By experiment, one obtains for Rh0.248Mn0.752 (γ-Mn (fcc, ordered), ordered, quenched from 800 °C) a unit cell of a = 3.812 Å. By experiment, one obtains for In18Sn7S34 (orthorhombic) a unit cell of a = 15.122 Å, b = 22.7 Å, c = 3.833 Å. Measurements on Cs2MnGe3Se8 (orthorhombic) yield a unit cell of a = 7.638 Å, b = 12.648 Å, c = 17.762 Å. Measurements on Mn5(VO4)2(OH)4 (reppiaite) yield a unit cell of a = 9.604 Å, b = 9.558 Å, c = 5.393 Å. Measurements on Na2Ca4Al10Si26O72(H2O)28 (stilbite, natural mineral) yield a unit cell of a = 13.681 Å, b = 18.128 Å, c = 11.3 Å. By experiment, one obtains for SrCu2O2 (I41/amd) a unit cell of a = 5.48 Å. Measurements on CaAs2O6 (P-31m) yield a unit cell of a = 4.82 Å, c = 5.07 Å. Measurements on CaGaN (P4/nmm, Z phase, filled θ-CuTi type) yield a unit cell of a = 3.57 Å, c = 7.558 Å. Measurements on Ni3Nb (I4/mmm, γ'' (body-centred tetragonal)) yield a unit cell of a = 3.624 Å, c = 7.406 Å. By experiment, one obtains for TiTe2 (P-3m1, CdI2 type) a unit cell of c = 6.526 Å. By experiment, one obtains for Y2Co14B (P42/mnm, tetragonal, 298 K) a unit cell of a = 8.595 Å. By experiment, one obtains for B (rhombohedral, 12 B atoms per rhombohedral cell) a unit cell of a = 4.908 Å, c = 12.567 Å. By experiment, one obtains for CuSm3SnS7 (hexagonal) a unit cell of c = 6.01 Å. Measurements on Eu(OH)3 (P63/m, hexagonal) yield a unit cell of a = 6.365 Å, c = 3.645 Å. Measurements on K2FeF5 (K2FeF5 type) yield a unit cell of a = 20.39 Å, b = 12.84 Å, c = 7.4 Å. Measurements on CoGe1.5Te1.5 (skutterudite, pseudocubic cell) yield a unit cell of a = 8.727 Å.